Q: What bond length has been measured for Mn3GaC (polycrystal, cubic antiperovskite, antiferromagnetic state, for Mn-C, 80 K)?
A: 1.9 Å.

Q: What bond length has been measured for Zn4S(B6O12) (boralite, for Zn-S)?
A: 2.3 Å.